Reported measurements

formula, source, vacancy migration energy [kcal/mol]
W (monovacancy), experimental, 41